Experimental results

By experiment, one obtains for (NH4)2CrO4 (C2/m, X-ray density) a density of 1.914 g/cm³.
By experiment, one obtains for Mg0.88Fe0.12SiO3 (orthopyroxene) a density of 3.31 g/cm³.